formula	unit cell (measured)
SiO2 (melanophlogite, clathrate type)	a = 13.402 Å
Pb3Mn3TeP2O14 (trigonal)	a = 8.48 Å
Nb6Sn5 (β-Ti6Sn5 type, orthorhombic)	a = 5.656 Å
Tl2PbGeS4 (monoclinic)	b = 9.095 Å
ErCuAl (P-62m, ZrNiAl type)	a = 6.974 Å, c = 4.002 Å
Tl2TeCl6 (Fm-3m, K2PtCl6 type (J1_1))	a = 10.13 Å
Zr0.6971Gd0.3029O1.84855 (Fm-3m, fluorite)	a = 5.181 Å
Mn3P (I-4, Fe3P type)	a = 9.178 Å